Values from experiment

CdB4O7 (powder) was studied experimentally, and its unit cell equals a = 14.176 Å, b = 8.229 Å, c = 8.704 Å.
SiP (SiP type, orthorhombic) was studied experimentally, and its unit cell equals c = 13.601 Å.
As measured, La11Ni4Ge6 (La11Ni4Ge6 type) is found to have a unit cell of a = 18.637 Å, b = 4.384 Å.
As measured, TiH1.85 (γ (fcc), 298 K) is found to have a unit cell of a = 4.416 Å.
As measured, Nb3Rh0.90Co0.10 (Pm-3n, Cr3Si type) is found to have a unit cell of a = 5.135 Å.
Co0.7Ni0.3 (Fm-3m, fcc) was studied experimentally, and its unit cell equals a = 3.53 Å.
MoSi2 (I4/mmm, CaC2 type) was studied experimentally, and its unit cell equals a = 3.203 Å, c = 7.89 Å.
As measured, InAlCoO4 (R-3m, (1,1)-type) is found to have a unit cell of c = 25.56 Å.
Al (polycrystal, recrystallised wire, 298 K) was studied experimentally, and its unit cell equals a = 4.049 Å.
As measured, Nb2N (β, hexagonal, L'3 type) is found to have a unit cell of a = 3.058 Å, c = 4.961 Å.
Er2S2O was studied experimentally, and its unit cell equals a = 8.192 Å, b = 6.833 Å, c = 6.805 Å.
As measured, Hf (P63/mmc, hcp (A3)) is found to have a unit cell of a = 3.194 Å, c = 5.051 Å.